In the laboratory, CdBr2 (CdCl2 type, for Cd-Br) shows a bond length of 2.76 Å. According to lab measurements, SO3 (terminal (unshared) oxygen, chain-structure solid form, for S-O) has a bond length of 1.41 Å. In the laboratory, Na2Pd(CN)4(H2O)3 (ion 2, C3-N3, uncorrected for thermal motion, for C-N) shows a bond length of 1.132 Å. In the laboratory, Tl2S (anti-CdI2 type, for Tl-S) shows a bond length of 2.91 Å.